## MnWO4 (magnetically induced, below ferroelectric transition)
Lab-measured results
spontaneous polarisation: 0.015 μC/cm²

## BaNb1.5Zr0.25O5.25 (orthorhombic (pseudo-tetragonal), 298 K)
Lab-measured results
spontaneous polarisation: 15 μC/cm²

## KNbO3 (orthorhombic)
Lab-measured results
spontaneous polarisation: 41 μC/cm²

## Ba0.85Ca0.15Zr0.1Ti0.9O3 (ceramic, doped with 0.08 wt% ZnO)
Lab-measured results
spontaneous polarisation: 19.68 μC/cm²

## Bi4Ti3O12 (monoclinic B1a1, along c, 298 K)
Lab-measured results
spontaneous polarisation: 4 μC/cm²

## PbZr0.5Ti0.5O3 (film, MOD film on platinum, annealed at 700 C)
Lab-measured results
spontaneous polarisation: 35.7 μC/cm²

## SbSI (film, thin film)
Lab-measured results
spontaneous polarisation: 1.2 μC/cm²

## CaB3O4(OH)3(H2O)
Lab-measured results
spontaneous polarisation: 0.65 μC/cm²

## PbTiO3 (perovskite)
Lab-measured results
spontaneous polarisation: 80 μC/cm²

## KH2PO4 (maximum, below 125 K, along c)
Lab-measured results
spontaneous polarisation: 4.6 μC/cm²

## BiFeO3 (ceramic, saturated polarisation, approximate, unoriented ceramic, 298 K)
Lab-measured results
spontaneous polarisation: 40 μC/cm²

## NH4In(SO4)2(H2O)12 (about 2 K below Curie point, 125 K)
Lab-measured results
spontaneous polarisation: 1.2 μC/cm²

## BiFeO3 (R3c, perovskite, R3c, remanent polarisation)
Lab-measured results
spontaneous polarisation: 100 μC/cm²

## LiTaO3 (C3v, along c)
Lab-measured results
spontaneous polarisation: 50 μC/cm²

## (NH4)2SO4 (maximum value)
Lab-measured results
spontaneous polarisation: 0.5 μC/cm²

## KH2PO4 (27 K below the transition, 96 K)
Lab-measured results
spontaneous polarisation: 4.8 μC/cm²